Measured properties

Experiment gives GaN (P63mc, wurtzite, to rocksalt structure, approximate) a transition pressure of 47 GPa.
Experiments find that S (S-III, to beta-Po type) has a transition pressure of 162 GPa.
Experiments find that Tb (hR3 (Sm type), to hP4 (La type), 298 K) has a transition pressure of 10 GPa.
Experiment gives Bi2O3 (P-421c, β, second-order isostructural transition, methanol-ethanol medium) a transition pressure of 2 GPa.